Values from experiment

formula & method & refractive index \\
\hline
Pb2(SO4)O (at 589 nm, lanarkite, single tabulated index) & experiment & 2 \\
Cu (film, at 619.9 nm) & experiment & 0.27 \\
MgSiO3 (at 589 nm, enstatite (orthorhombic), greatest principal value) & experiment & 1.7 \\
MgO (Fm-3m, periclase, visible light) & experiment & 1.7 \\
ZnFe4(SO4)6(OH)2(H2O)18 (P-1, at 589 nm, zincocopiapite, middle principal value) & experiment & 1.6 \\
CaMgAsO4F (Cc, at 589 nm, tilasite, least principal value) & experiment & 1.6 \\
C (Fd-3m, film, diamond, CVD diamond) & experiment & 2.4 \\
FeOHSO4(H2O)7 (at 589 nm, greatest principal value) & experiment & 1.6 \\
FeAl2O4 (at 589 nm, hercynite) & experiment & 1.8 \\
KH2PO4 (at 400 nm, absolute, relative to vacuum, along c, 297.95 K) & experiment & 1.5 \\
TeO2 (at 633 nm, paratellurite, along c) & experiment & 2.4 \\
Be3Al2Si6O18 (at 589 nm, beryl, natural gem, least principal value) & experiment & 1.6 \\
Fe(ClO4)2(H2O)6 (at 589 nm, along c) & experiment & 1.5 \\
Mn3O4 (at 671 nm, hausmannite, in the basal plane) & experiment & 2.5 \\
Er2Ge2O7 (at 589 nm, β, least principal value) & experiment & 1.9 \\
Mg6Fe2(CO3)(OH)16(H2O)4 (R-3m, at 589 nm, pyroaurite-3R, in the basal plane) & experiment & 1.6 \\